Reported measurements

Cu0.7Zn0.3 (fcc) by measurement -> stacking-fault energy 0.012 J/m²
Ag0.962Mn0.038 (intrinsic fault, 298 K) by measurement -> stacking-fault energy 0.021 J/m²
Ni (fcc, 298 K) by measurement -> stacking-fault energy 0.13 J/m²
Au (intrinsic) by measurement -> stacking-fault energy 0.032 J/m²
Pd (fcc) by measurement -> stacking-fault energy 0.18 J/m²
Si by measurement -> stacking-fault energy 0.055 J/m²
Al2O3 ((11-20) face, sapphire, fault vector 1/3<10-10>) by measurement -> stacking-fault energy 0.15 J/m²
ZnO (P63mc, (0001) face, wurtzite, basal-plane fault) by measurement -> stacking-fault energy 0.1 J/m²
Cu0.93Al0.07 by measurement -> stacking-fault energy 0.018 J/m²